TmMo6S8 is metallic, so its gap is 0 eV. Tm2S3 is a semiconductor with a gap of 2.43 eV.